Reported measurements

compound, source, density [g/cm³]
FeO, lab-measured, 5.75
"B4Si (hexagonal, theoretical density)", lab-measured, 2.46
"K (Im-3m, bcc, 293 K)", lab-measured, 0.85
Co, lab-measured, 8.788
Nd (one of several solid forms), lab-measured, 7
Li(NH3)4 (hexagonal), lab-measured, 0.57
"CuInS2 (I-42d, chalcopyrite)", lab-measured, 4.75
Bi (R-3m), lab-measured, 9.7
CuSeO3(H2O)2, lab-measured, 3.31
Fe0.513Co0.487 (50 wt% Co permendur), lab-measured, 8.3
SrSi2, lab-measured, 3.401
"Cu6SnWS8 (kiddcreekite, calculated from X-ray cell)", lab-measured, 4.88
"Zr2InC (211 MAX phase, theoretical density from lattice parameters)", lab-measured, 7.1
"GaTlSnS4 (α, monoclinic, from X-ray cell)", lab-measured, 4.695
"IBr (Cmc21, experimental, not X-ray density, 293 K)", lab-measured, 4.41
"Ca3Al7(SiO4)3(PO4)4(OH)3(H2O)16.5 (perhamite, hexagonal)", lab-measured, 2.53
Cu (specific gravity relative to water), lab-measured, 8.94
"SiO2 (polycrystal, quartz, chrysoprase, cryptocrystalline, from specific gravity)", lab-measured, 2.65
"Mg1.28Fe0.72SiO4 (Pnma, olivine)", lab-measured, 3.69
"TlPdF3 (Pm-3m, perovskite)", lab-measured, 7.67
"CaMg0.97Fe0.03(CO3)2 (R-3, dolomite)", lab-measured, 2.87
Ce2Ti2Si2O11 (perrierite), lab-measured, 4.3
"NaAlSi3O8 (analbite, triclinic, 298 K)", lab-measured, 2.606
"Ca2GeO4 (γ, olivine type)", lab-measured, 3.53
Ce2S3 (293 K), lab-measured, 5.07
"ZrSiO4 (I41/amd, zircon, natural mineral, non-metamict, given as specific gravity)", lab-measured, 4.67
"Fe4As2O11 (P-1, angelellite)", lab-measured, 4.867
"OsSbS (P21/c, arsenopyrite type, 298 K)", lab-measured, 10.35
"AgErSe2 (P212121, directly measured, not X-ray density)", lab-measured, 7.32
AgB(CN)4 (cubic), lab-measured, 1.964
"Cu1.99Cd0.37Zn0.33Fe0.29Mn0.01SnS4 (I-42m, cernyite, calculated from X-ray cell, natural mineral)", lab-measured, 4.618
"B (amorphous, prepared below 800 °C)", lab-measured, 2.3